Experiment gives Ge (donor, thermal ionisation energy, for P) a defect level below the conduction band of 0.012 eV.
Experiment gives Si (electron-irradiated, P-doped, for vacancy-phosphorus centre (E-centre)) a defect level below the conduction band of 0.43 eV.
Experiment gives GaAs (extrapolated to 0 K, for Cr, 0 K) a defect level below the conduction band of 0.81 eV.
Experiments find that GaP (donor, P site, for Te) has a defect level below the conduction band of 0.0895 eV.
Experiment gives Si (substitutional, deep level, for Au) a defect level below the conduction band of 0.55 eV.
Experiments find that Si (donor, deeper of two charge states, originally assigned to isolated S, for S pair) has a defect level below the conduction band of 0.37 eV.
Experiments find that Ge (substitutional, acceptor 2-/3-, Arrhenius activation energy, n-type, for Cu) has a defect level below the conduction band of 0.259 eV.
Experiment gives PbS (donor, for excess Pb) a defect level below the conduction band of 0.03 eV.
Experiment gives Si (electron trap E170', more H atoms than E170, for Ti-H complex) a defect level below the conduction band of 0.38 eV.
Experiments find that Si (double acceptor, near Si-SiO2 interface, B-implanted and electron-irradiated, for divacancy) has a defect level below the conduction band of 0.25 eV.
Experiments find that Y3Al2Ga3O12 (3+ ground state, optical photoionization threshold, for Ce) has a defect level below the conduction band of 3.2 eV.
Experiments find that Si (donor (0/+), interstitial B, electron-irradiated, approximate, for B) has a defect level below the conduction band of 0.12 eV.
Experiment gives C (Fd-3m, diamond, optical absorption threshold to conduction band, for A aggregate of nitrogen) a defect level below the conduction band of 3.9 eV.
Experiments find that Ge (shallow donor, ground state, for As) has a defect level below the conduction band of 0.014 eV.
Experiment gives ZnO (ceramic, electron trap L2, thermal activation energy, tentative assignment to O vacancy, for O vacancy) a defect level below the conduction band of 0.33 eV.
Experiments find that C (Fd-3m, diamond, donor, substitutional nitrogen, for N) has a defect level below the conduction band of 1.7 eV.